Al by measurement -> transverse speed of sound 3050 m/s
Cr (323 K) by measurement -> transverse speed of sound 3980 m/s
Pt (Fm-3m, fcc) by measurement -> transverse speed of sound 1690 m/s
NaCN (Fm-3m, cubic, NaCl type (NaCN I), along [100], 353 K) by measurement -> transverse speed of sound 720 m/s
Al (polycrystal) by measurement -> transverse speed of sound 3109 m/s
Ho (P63/mmc, hcp) by measurement -> transverse speed of sound 1740 m/s
PbSe (300 K) by measurement -> transverse speed of sound 1750 m/s
LiNa5Mo9O30 (lowest of measured directions) by measurement -> transverse speed of sound 1200 m/s
SiO2 (quartz, BC-cut, thickness shear mode, along BC-cut plate normal) by measurement -> transverse speed of sound 5000 m/s
Mg (polycrystal, as-extruded, textured, shear polarised along transverse direction, 298 K) by measurement -> transverse speed of sound 3081 m/s
KAlSi3O8 (orthoclase, average over directions) by measurement -> transverse speed of sound 3300 m/s
Zn (293 K) by measurement -> transverse speed of sound 2421 m/s
TiB2 (ceramic) by measurement -> transverse speed of sound 7450 m/s
Co (P63/mmc, polycrystal, hcp) by measurement -> transverse speed of sound 3037 m/s
Ti by measurement -> transverse speed of sound 2920 m/s
TeO2 (amorphous, 298 K) by measurement -> transverse speed of sound 2007 m/s
Sn (rolled, 298 K) by measurement -> transverse speed of sound 1670 m/s
K (at 12 MHz) by measurement -> transverse speed of sound 1230 m/s
Cd (P63/mmc, hcp (Mg type)) by measurement -> transverse speed of sound 1690 m/s
Li (83 K) by measurement -> transverse speed of sound 2820 m/s
Cu by measurement -> transverse speed of sound 2160 m/s
Sn by measurement -> transverse speed of sound 1740 m/s
Pt (polarised in (100) plane, along [100]) by measurement -> transverse speed of sound 1891 m/s
Ti2AlN (211 MAX phase) by measurement -> transverse speed of sound 5100 m/s